When Nb0.6Mo0.4 (Im-3m, bcc) is measured, the superconducting temperature is 0.5 K.

When YBa2Cu3O7 (film, detector film on sapphire) is measured, the superconducting temperature is 87 K.